Measured properties

composition & method & diffusion prefactor D0 [cm²/s] \\
\hline
Fe (Im-3m, α, bcc, interstitial impurity, for N) & experiment & 0.003 \\